SiO2 (quartz, in the basal plane, 673 K) was studied experimentally, and its thermal conductivity equals 3.1 W/(m K).
Zr (293 K) was studied experimentally, and its thermal conductivity equals 23 W/(m K).
As measured, PbTe (n-type, doped with 0.03 mol% PbI2, 298 K) is found to have a thermal conductivity of 2.7 W/(m K).
B4C (ceramic, 11B-enriched, 97% dense, 360 K) was studied experimentally, and its thermal conductivity equals 13 W/(m K).
GeTe (p-type, Bi-doped, 800 K) was studied experimentally, and its thermal conductivity equals 2.2 W/(m K).
As measured, Gd3Sc2Ga3O12 is found to have a thermal conductivity of 6 W/(m K).
Ag (266 to 373 K) was studied experimentally, and its thermal conductivity equals 419 W/(m K).
As measured, TlIn0.94Yb0.06Te2 (lattice part, p-type, 700 K) is found to have a thermal conductivity of 0.61 W/(m K).
As measured, MgO (crystalline state, 573 K) is found to have a thermal conductivity of 20 W/(m K).
Tl (273 K) was studied experimentally, and its thermal conductivity equals 50 W/(m K).
CdS (wurtzite, 298 K) was studied experimentally, and its thermal conductivity equals 16 W/(m K).
Gd2Zr2O7 (ceramic, 1373 K) was studied experimentally, and its thermal conductivity equals 0.98 W/(m K).
As measured, Mo2B5 (293 K) is found to have a thermal conductivity of 27 W/(m K).
As measured, Bi (along c, 298 K) is found to have a thermal conductivity of 5.3 W/(m K).
Mg2Sn (298 K) was studied experimentally, and its thermal conductivity equals 10 W/(m K).
TiO2 (polycrystal, 600 K) was studied experimentally, and its thermal conductivity equals 5 W/(m K).
As measured, Al6Si2O13 (mullite, approximate, nearly constant up to 800 C) is found to have a thermal conductivity of 4 W/(m K).
As measured, H2O (ice) is found to have a thermal conductivity of 2.4 W/(m K).
ThO2 (ceramic, approximate, 673 K) was studied experimentally, and its thermal conductivity equals 5.8 W/(m K).
AlN (oxygen 1-5e20 cm-3, 80 K) was studied experimentally, and its thermal conductivity equals 290 W/(m K).